Values from experiment

- Sn (conductivity, 293 K): resistivity (experimental) 11.5 μΩ cm
- Cr (electrical conductivity, 298 K): resistivity (experimental) 13 μΩ cm
- Ru (polycrystal, 573.2 K): resistivity (experimental) 15.6 μΩ cm
- Zn (conductivity, phonon-limited (ideal) part, 300 K): resistivity (experimental) 5.92 μΩ cm
- Cd (at normal temperature, along a): resistivity (experimental) 6.54 μΩ cm
- In (298 K): resistivity (experimental) 9.913 μΩ cm
- V2GeC (300 K): resistivity (experimental) 36 μΩ cm
- Gd0.537Au0.463 (amorphous, 297 K): resistivity (experimental) 205 μΩ cm
- Cr (Im-3m, bcc, 1273 K): resistivity (experimental) 66 μΩ cm
- FeB: resistivity (experimental) 20 μΩ cm
- Ga (along a, 273.15 K): resistivity (experimental) 15.4 μΩ cm
- Ti4O7 (ceramic, monolithic ceramic bar, may be porous, 293 K): resistivity (experimental) 4689 μΩ cm
- NiSi (film, approximate lowest value, solid-state reaction film): resistivity (experimental) 15 μΩ cm
- Hg (solid, along c, 227.7 K): resistivity (experimental) 17.7 μΩ cm
- Ni (commercially pure, 293 K): resistivity (experimental) 6.9 μΩ cm
- Ag (200 K): resistivity (experimental) 1.029 μΩ cm
- UN (cubic): resistivity (experimental) 208 μΩ cm
- Au (pure bulk, 300 K): resistivity (experimental) 2.27 μΩ cm
- Ag (fcc, 273 K): resistivity (experimental) 1.45 μΩ cm
- Pt0.968Ni0.032 (1% Ni taken as weight percent, 293 K): resistivity (experimental) 12.7 μΩ cm
- Bi2.14Sr1.77Ca0.92Cu2O8 (Tc 93 K, along b, 300 K): resistivity (experimental) 490 μΩ cm
- Nb2AlC (ceramic): resistivity (experimental) 29.4 μΩ cm
- Fe4.2Co69Ta1.8B17Si8 (amorphous): resistivity (experimental) 126 μΩ cm
- Al (pure, 293 K): resistivity (experimental) 2.7 μΩ cm